## Sn (β, for Sn, in the basal plane)
Experimental results
activation energy of diffusion: 1.1 eV

## TaC (for Ta)
Experimental results
activation energy of diffusion: 5.3 eV

## Pb (for Pb)
Experimental results
activation energy of diffusion: 1.1 eV

## Ge (for P, 873 to 1053 K)
Experimental results
activation energy of diffusion: 3.1 eV

## Ge (slow component, for Cu, 873 to 973 K)
Experimental results
activation energy of diffusion: 0.99 eV

## Pd (volume diffusion, for Pd)
Experimental results
activation energy of diffusion: 2.7 eV

## Mo (bcc, activation enthalpy of Snoek relaxation, interstitial solute jumps, for N)
Experimental results
activation energy of diffusion: 1.3 eV

## Fe (bcc, ferromagnetic, for Fe, 570 K)
Experimental results
activation energy of diffusion: 2.9 eV

## Al2O3 (R-3c, α (sapphire), undoped, for O, 1473 to 1773 K)
Experimental results
activation energy of diffusion: 5.8 eV

## NiO (bulk (lattice) diffusion, for Co)
Experimental results
activation energy of diffusion: 2.4 eV

## MgO (for Ge, 2123 to 2673 K)
Experimental results
activation energy of diffusion: 4 eV

## ScH1.9 (for H, 903 to 1053 K)
Experimental results
activation energy of diffusion: 1.1 eV

## InSb (average D at lower Zn concentration, for Zn)
Experimental results
activation energy of diffusion: 0.86 eV

## Pd81Si19 (amorphous, for Ag)
Experimental results
activation energy of diffusion: 1.3 eV

## Si (for S)
Experimental results
activation energy of diffusion: 1.8 eV

## GaAs (apparent activation energy, for Sn)
Experimental results
activation energy of diffusion: 2.7 eV